Measured properties

Q: What unit cell has been measured for CoAs2 (arsenopyrite, 298 K)?
A: b = 5.876 Å.

Q: What unit cell has been measured for Bi1.67Mg0.64Nb1.53O7 (Fd-3m, pyrochlore)?
A: a = 10.561 Å.

Task: give the experimental result for Au0.47Mn0.53 (tetragonal, 47 at.% Au, 397 K).
Answer: unit cell a = 3.229 Å

Q: What unit cell has been measured for NiS2 (Pa-3, pyrite type)?
A: a = 5.686 Å.

Q: What unit cell has been measured for Y2O3 (cubic)?
A: a = 10.621 Å.

Q: What unit cell has been measured for Pr0.2Dy0.8Al2?
A: a = 7.87 Å.

Q: What unit cell has been measured for NaAl3(PO4)2F2(OH)2(H2O)2 (fluorowardite, tetragonal)?
A: a = 7.077 Å, c = 19.227 Å.

Q: What unit cell has been measured for Sc2S3 (tetragonal)?
A: a = 10.37 Å, c = 31.11 Å.

Task: give the experimental result for Co (P63/mmc, hcp, grains in Co10Cu90 glass-coated microwire).
Answer: unit cell a = 2.51 Å, c = 4.07 Å

Q: What unit cell has been measured for NaAlSi2O6(H2O) (analcite)?
A: a = 13.68 Å.

Task: give the experimental result for Ca(In0.5Nb0.5)O3 (perovskite, monoclinic).
Answer: unit cell a = 3.97 Å, b = 3.95 Å, c = 3.97 Å

Task: give the experimental result for Ag8SiTe6 (β, cubic, 213 K).
Answer: unit cell a = 22.984 Å

Task: give the experimental result for Mo2C (β, hexagonal).
Answer: unit cell a = 3.012 Å

Task: give the experimental result for K2Sn2S5 (monoclinic).
Answer: unit cell b = 7.808 Å

Task: give the experimental result for (NH4)2Mn(SO4)2(H2O)6 (Tutton salt, monoclinic).
Answer: unit cell b = 12.676 Å

Q: What unit cell has been measured for ZrOs2 (P63/mmc, C14)?
A: a = 5.19 Å, c = 8.53 Å.